Si (p-type, with PtSi) | experimental | Schottky barrier for holes 0.26 eV
Si (p-type Si, polycrystalline metal, with ErSi2) | experimental | Schottky barrier for holes 0.7 eV